Reported measurements

Task: give the experimental result for Cr (273 K).
Answer: density 7169 kg/m³

Task: give the experimental result for Gd2O3 (Ia-3, cubic, Mn2O3 type).
Answer: density 7630 kg/m³

Task: give the experimental result for CaMoO4 (tetragonal 4/m).
Answer: density 4255 kg/m³

Q: What density has been measured for Ti (α, commercially pure)?
A: 4515 kg/m³.

Task: give the experimental result for Ir (2000 K).
Answer: density 21510 kg/m³

Q: What density has been measured for Te (hexagonal, 298 K)?
A: 6237 kg/m³.

Q: What density has been measured for PCl5 (298 K)?
A: 2100 kg/m³.

Q: What density has been measured for La (polycrystal, 400 K)?
A: 6180 kg/m³.

Task: give the experimental result for Tm (hcp, 297 K).
Answer: density 9321 kg/m³

Q: What density has been measured for Al2O3 (ceramic, alumina, 300 K)?
A: 3970 kg/m³.

Task: give the experimental result for MnOOH (Pnma, groutite, α).
Answer: density 4140 kg/m³

Q: What density has been measured for W (cubic m3m)?
A: 19200 kg/m³.